## SnSb2Te4 (incongruent)
Experimental results
melting point: 595 °C